Values from experiment

Se (steel gray, specific gravity relative to water, 298 K) | experimental | density 4.8 g/cm³
Fe75P25 (amorphous) | experimental | density 7 g/cm³
Ba(Fe0.33Nb0.67)O3 (perovskite-type) | experimental | density 6.478 g/cm³
Tl2S5 (Pbcn, orthorhombic) | experimental | density 5.19 g/cm³